| formula | density [g/cm³], experimental |
|---|---|
| I2 (printed as specific gravity, 293 K) | 4.9 |
| PH4I (P4/nmm, tetragonal) | 2.86 |
| Gd3Al2Ga3O12 (garnet, theoretical density, doped 1 at% Ce) | 6.63 |
| N2H5ClO4(H2O)0.5 (solid, 298 K) | 1.939 |
| Mg (hexagonal, 298 K) | 1.7364 |
| Bi2Se3 (rhombohedral, 293 K) | 7.66 |
| AlO(OH) (Pnma, diaspore, X-ray density) | 3.38 |
| Ca4Al2Fe2O10 (brownmillerite) | 3.77 |
| YH2 (fcc) | 4.29 |
| Ca(UO2)2(SiO3(OH))2(H2O)5 (uranophane) | 3.9 |
| KTiMn2Fe2(PO4)4(OH)3(H2O)15 (matveevite, calculated from X-ray cell) | 2.4 |
| MgAl2O4 (spinel, pale pink gem) | 3.59 |
| Pb9Sb8S21 (C2/c, calculated from cell) | 6.12 |
| Cu3SbS4 (famatinite, 299 K) | 4.69 |
| Po (Pm-3m, α, simple cubic) | 9.3 |
| Ag3Hg2 (paraschachnerite, X-ray density from cell) | 12.98 |
| U (γ, bcc) | 18.06 |
| CuAgSe (eucairite) | 7.5 |
| RhGe | 9.8 |
| Bi0.85Ho0.15FeO3 (ceramic, X-ray density, nominal composition, minor impurity phases present) | 8.24 |
| PbTe (altaite, 298 K) | 8.2459 |
| Ho (P63/mmc, α, hcp, 293 K) | 8.796 |
| ThSiO4 (huttonite) | 7.18 |
| NH2OH (solid) | 1.332 |